KF's band gap is 10.8 eV.

KTa0.5Nb0.5O3 has a band gap of approximately 3.6 eV.